Measured properties

Task: give the experimental result for CrN (film, at 564 nm).
Answer: refractive index 2.466

Task: give the experimental result for Ca3Fe2(SiO4)3 (at 589 nm, andradite garnet).
Answer: refractive index 1.885

Task: give the experimental result for AgBr (mean over 0.5-30 um).
Answer: refractive index 2.2

Q: What refractive index has been measured for LiAlSiO4 (at 589 nm, low eucryptite, mean refractive index over directions)?
A: 1.58.

Q: What refractive index has been measured for KH2PO4 (at 500 nm, in the basal plane)?
A: 1.514.

Task: give the experimental result for NaF (at 9900 nm).
Answer: refractive index 1.242

Q: What refractive index has been measured for Ge (film, infrared, transparent range 1.7-100 um)?
A: 4.

Task: give the experimental result for Mn3Al2Ge3O12 (Ia-3d, garnet).
Answer: refractive index 1.825

Task: give the experimental result for CdS (at 1000 nm, hexagonal, along c).
Answer: refractive index 2.354

Task: give the experimental result for Mg1.86Fe0.14SiO4 (Pnma, at 589 nm, olivine, greatest principal value).
Answer: refractive index 1.685

Task: give the experimental result for Ca3Al2(SiO4)3 (at 589 nm, grossularite garnet).
Answer: refractive index 1.74

Q: What refractive index has been measured for C (Fd-3m, at 686.7 nm, diamond)?
A: 2.407.

Q: What refractive index has been measured for NH4HCO3 (at 589 nm, teschemacherite, middle principal value)?
A: 1.5358.

Task: give the experimental result for CuCl (F-43m, at 535 nm, zincblende, 298 K).
Answer: refractive index 1.996

Task: give the experimental result for Mg6(OH)8Si4O10 (at 589 nm, chrysotile, least principal value).
Answer: refractive index 1.542

Task: give the experimental result for SiO2 (at 404.6 nm, quartz, relative to air, in the basal plane, 288 K).
Answer: refractive index 1.5572

Q: What refractive index has been measured for SiO2 (at 470 nm, quartz)?
A: 1.551.

Q: What refractive index has been measured for Sr0.5Ba0.5Nb2O6 (P4bm, tetragonal tungsten bronze, in the basal plane)?
A: 2.3123.

Task: give the experimental result for NaCu4(AsO4)3 (at 589 nm, middle principal value).
Answer: refractive index 1.92

Task: give the experimental result for LiTaO3 (at 632.8 nm, congruent Li/Ta=0.946, along c).
Answer: refractive index 2.18

Task: give the experimental result for Mg2UO2(CO3)3(H2O)18 (at 589 nm, greatest principal value).
Answer: refractive index 1.5

Task: give the experimental result for NH4HSO4 (at 589 nm, least principal value, 298 K).
Answer: refractive index 1.463

Q: What refractive index has been measured for CuCl (F-43m, at 550 nm, zincblende)?
A: 1.97.

Task: give the experimental result for ZnTe (F-43m, at 2870 nm, zincblende).
Answer: refractive index 2.72

Q: What refractive index has been measured for ZrO2 (at 589 nm, cubic)?
A: 2.15.

Task: give the experimental result for Ca3SiO5 (at 589 nm, along c).
Answer: refractive index 1.717

Task: give the experimental result for BaF2 (listed for slow 310 nm emission).
Answer: refractive index 1.5

Q: What refractive index has been measured for Ni (red light)?
A: 1.79.

Task: give the experimental result for SiO2 (at 589 nm, tridymite, greatest principal value, 298 K).
Answer: refractive index 1.473

Task: give the experimental result for Ca3Al2(OH)12 (Ia-3d, at 589 nm, hydrogrossularite, garnet type).
Answer: refractive index 1.604

Task: give the experimental result for CaAl2Si3O10(H2O)3 (at 589 nm, scolecite, anisotropic crystal).
Answer: refractive index 1.52

Task: give the experimental result for ZnF2 (at 589 nm, in the basal plane).
Answer: refractive index 1.495